CdF2 ((111) face) | measured | Vickers hardness 153 kgf/mm²
Co66Fe4Mo2Si16B12 (amorphous, approximate value, HV 10) | measured | Vickers hardness 1000 kgf/mm²
Mg0.812Sc0.188 (polycrystal, β, approximate, nominal composition, as-quenched from 963 K, trace alpha at grain boundaries) | measured | Vickers hardness 90 kgf/mm²
Pd (99.9% purity, 293 K) | measured | Vickers hardness 50 kgf/mm²
CuFe2S3 (Fm-3m, isocubanite, 100 g load) | measured | Vickers hardness 175 kgf/mm²
ZnMn3O7(H2O)3 (chalcophanite, isotropic sections) | measured | Vickers hardness 133 kgf/mm²
Al2O3 (298 K) | measured | Vickers hardness 1950 kgf/mm²
CaSiO3 (amorphous, glass) | measured | Vickers hardness 620 kgf/mm²
Ir (99.93% Ir, vacuum annealed 1.5 h at 2000 C, 873 K) | measured | Vickers hardness 129 kgf/mm²
Nb2N | measured | Vickers hardness 1720 kgf/mm²
V (polycrystal, electron-beam cast, alumothermic, 103 ppm C) | measured | Vickers hardness 72 kgf/mm²
RhSb3 | measured | Vickers hardness 300 kgf/mm²
WC | measured | Vickers hardness 2303 kgf/mm²
FeS2 (marcasite) | measured | Vickers hardness 1113 kgf/mm²
SiO2 (amorphous) | measured | Vickers hardness 635 kgf/mm²
Au0.755Ag0.130Pd0.115 (polycrystal, annealed, composition converted from wt%) | measured | Vickers hardness 45 kgf/mm²
Pd (annealed, 296 K) | measured | Vickers hardness 37 kgf/mm²
ZrN (fcc metal lattice, microhardness) | measured | Vickers hardness 1520 kgf/mm²
W2C | measured | Vickers hardness 1845 kgf/mm²
TiN0.6 (bulk, N/Ti close to 0.6) | measured | Vickers hardness 1100 kgf/mm²
MoBe12 (2.5 kg load, 298 K) | measured | Vickers hardness 950 kgf/mm²
Cu (polycrystal, unreinforced powder-metallurgy copper) | measured | Vickers hardness 69 kgf/mm²
Rh (Fm-3m, fcc, annealed) | measured | Vickers hardness 110 kgf/mm²
VC (Fm-3m, NaCl type) | measured | Vickers hardness 2094 kgf/mm²
FeAsS (arsenopyrite, natural, from quartz veins, galena impurities) | measured | Vickers hardness 950 kgf/mm²
Ti | measured | Vickers hardness 55 kgf/mm²
Rh (fcc, annealed) | measured | Vickers hardness 120 kgf/mm²
TiB2 (hexagonal) | measured | Vickers hardness 3000 kgf/mm²
MnO2 (pyrolusite, average, perpendicular to fibers) | measured | Vickers hardness 76 kgf/mm²
MoNbTaV (Im-3m, bcc) | measured | Vickers hardness 504 kgf/mm²
Pt0.779Rh0.221 (polycrystal, annealed, typical value, composition converted from wt%) | measured | Vickers hardness 95 kgf/mm²
Pt0.847Rh0.125Au0.028 (293 K) | measured | Vickers hardness 116 kgf/mm²